Take the gap of Sb5O7I to be about 3.3 eV.

E_g(Cs3Sb) = 1.6 eV.